Measured properties

## KNO3 (II, shortest K-O, uncorrected for thermal motion, for K-O, 373 K)
Experimental results
bond length: 2.815 Å

## Pr1.2Sr1.8Mn2O7 (polycrystal, apical Mn-O(1), shared between layers, for Mn-O, 298 K)
Experimental results
bond length: 1.937 Å